Measured properties

Researchers measured Cd and found that its bulk modulus is 44 GPa.

When FeO (Fm-3m, NaCl type, mean cation polyhedral modulus, equals crystal's by symmetry) is measured, the bulk modulus is 153 GPa.

Researchers measured Ru (Reuss value from single-crystal elastic constants, 573 K) and found that its bulk modulus is 304 GPa.

Researchers measured HgSe and found that its bulk modulus is 58 GPa.

When SiO2 (P42/mnm, stishovite, isothermal, linear P-V fit, 298 K) is measured, the bulk modulus is 300 GPa.

Researchers measured Rb3C60 (cubic, 300 K) and found that its bulk modulus is 22 GPa.

When Lu2O3 (790 K) is measured, the bulk modulus is 132 GPa.

When Gd (α, 298 K) is measured, the bulk modulus is 38 GPa.

Researchers measured PbS (cubic, from single-crystal elastic constants, 293 K) and found that its bulk modulus is 62 GPa.

Researchers measured ThSe (6-coordinate) and found that its bulk modulus is 125 GPa.

Researchers measured Pd (Fm-3m, isothermal) and found that its bulk modulus is 189 GPa.

Researchers measured NaCl (isothermal, 100 K) and found that its bulk modulus is 26 GPa.

Researchers measured Sm0.91Y0.09S and found that its bulk modulus is 46 GPa.

Researchers measured Mn3Al2Si3O12 (Ia-3d, garnet, adiabatic, Hill average from single-crystal constants, 298 K) and found that its bulk modulus is 172 GPa.

When Re (P63/mmc, hcp) is measured, the bulk modulus is 360 GPa.

When NH4Br (cubic, 250 K) is measured, the bulk modulus is 16 GPa.

Researchers measured Ir and found that its bulk modulus is 364 GPa.

When Fe0.945O (wüstite, pressure derivative assumed 4) is measured, the bulk modulus is 157 GPa.

When K (from cubic single-crystal elastic constants, 195 K) is measured, the bulk modulus is 3.5 GPa.

When FeCO3 (siderite, isotropic polycrystalline average) is measured, the bulk modulus is 124 GPa.

Researchers measured LuFe2O4 (powder, monoclinic M2 high-pressure form, high-pressure phase, recoverable at atmospheric pressure, 298 K) and found that its bulk modulus is 170 GPa.

When Fe2SiO4 (adiabatic, isotropic average, 300 K) is measured, the bulk modulus is 138 GPa.

When Al2SiO5 (Pnnm, andalusite) is measured, the bulk modulus is 158 GPa.

Researchers measured Y (P63/mmc, hcp) and found that its bulk modulus is 40 GPa.

When LiF (from single-crystal elastic constants, 300 K) is measured, the bulk modulus is 65 GPa.

When K (isothermal, 298 K) is measured, the bulk modulus is 3.4 GPa.

Researchers measured Fe0.96O (wüstite, isothermal) and found that its bulk modulus is 154 GPa.

Researchers measured Al68.7Pd21.7Mn9.6 (icosahedral quasicrystal) and found that its bulk modulus is 129 GPa.

When Mg (80 K) is measured, the bulk modulus is 37 GPa.

Researchers measured Pt (isothermal, fitted with high-temperature data, 300 K) and found that its bulk modulus is 273 GPa.

Researchers measured Ar (fcc) and found that its bulk modulus is 2.7 GPa.

When BeO (ceramic, α, hexagonal, 99.5% pure, bulk density 2.90 g/cm3) is measured, the bulk modulus is 241 GPa.